Ge (at 3 GHz) was studied experimentally, and its static permittivity equals 16. As measured, CdS (unclamped, in the basal plane) is found to have a static permittivity of 9.35. KF (300 K) was studied experimentally, and its static permittivity equals 5.514. As measured, PbTe (298 K) is found to have a static permittivity of 428. AgGaSe2 (in the basal plane) was studied experimentally, and its static permittivity equals 9.05. ErFeO3 (orthoferrite, at 673 GHz, along b, 300 K) was studied experimentally, and its static permittivity equals 23.3. As measured, SiO2 (α-quartz, clamped, along c) is found to have a static permittivity of 4.64. As measured, SiO2 (α-quartz) is found to have a static permittivity of 4.6. As measured, AgBr (290 K) is found to have a static permittivity of 12.44. MgO (298 K) was studied experimentally, and its static permittivity equals 9.7. As measured, PbTiO3 (mechanically clamped (constant strain), along polar axis) is found to have a static permittivity of 150. As measured, ZnO is found to have a static permittivity of 7.9.